Experimental results

compound	resistivity (measured) [μΩ cm]
Cu0.9254Au0.0746 (273 K)	5.15
HfSi2 (film)	50
Mo2C (β, L'3)	71
Rb (printed as conductivity, 273 K)	11
Ti (commercially pure, grade 2)	57
Ce (fcc, 273 K)	77
Cu0.9513Zn0.0487 (273 K)	2.78
Sn (conductivity, phonon-limited (ideal) part, 300 K)	11
Cu0.9903Zn0.0097 (293 K)	1.97
Fe (given as conductivity, 293 K)	9.62
Ag0.8Pd0.2 (77 K)	12
Ta (film, β, nanometre-thick film, 298 K)	190
U (orthorhombic, along c, 298 K)	26.2
PdSi (film, uniform layer, from sheet resistance)	18
W (293 K)	5.52
Hf (polycrystal, α, iodide-process Hf, up to 1.5% Zr, 200 K)	26.7
Pb (wrought metal, 293 K)	20.7
MoC (hexagonal)	50
La2Mo2O7 (conductivity, along b, 300 K)	58800
Cu (99.95% purity, 293 K)	1.71
Ga (orthorhombic)	13.6
UAl3 (sample prepared by melting, not pressed powder, 298 K)	256
NiSi (film, approximate, thin film)	15
Be (99.99 wt% pure, in the basal plane, 110 K)	0.151